Values from experiment

formula	magnetic order (measured)
BaFe2As2 (spin density wave, orthorhombic low-temperature phase)	antiferromagnetic
HoAu2	antiferromagnetic
NdCr2Al20 (Fd-3m, CeCr2Al20 type)	ferromagnetic
BaCoS2 (P2/c, monoclinic)	antiferromagnetic
CoMnSi (Pnma, MnP type, helical spin structure)	antiferromagnetic
Cr(NH3)6Cr(CN)6	ferromagnetic
LaCrO3 (distorted perovskite)	antiferromagnetic
CrPt (P4/mmm, CuAu (L1_0) type)	antiferromagnetic
LiNi0.5Mn1.5O4 (spinel)	ferrimagnetic
ErRh4B4 (body-centred tetragonal)	antiferromagnetic
La0.7Ca0.15Sr0.15Mn0.95Ga0.05O3 (R-3c, polycrystal, rhombohedral perovskite)	ferromagnetic
ErRh4B4 (below reentrant transition)	ferromagnetic
Ir22Mn78 (fct)	antiferromagnetic
BaMnF4 (noncollinear)	antiferromagnetic
Co2MnAl (B2/L21)	ferromagnetic
MnO2 (P42/mnm, rutile)	antiferromagnetic
Fe2O3 (hematite, with weak parasitic ferromagnetism)	antiferromagnetic
U(Co0.25Ni0.75)2Ge2 (P4/nmm, CaBe2Ge2 type)	antiferromagnetic
La0.667Sr0.333MnO3 (perovskite)	ferromagnetic
GdCd (Pm-3m, CsCl type, sample with excess rare earth)	ferromagnetic
La0.7Ca0.3MnO3 (Pnma, ceramic)	ferromagnetic
ErRh4B4 (body-centred tetragonal, coexists with superconductivity)	antiferromagnetic
DyFeO3 (Pnma, orthorhombic perovskite, G-type)	antiferromagnetic
Ca2CoOsO6 (P21/c)	ferrimagnetic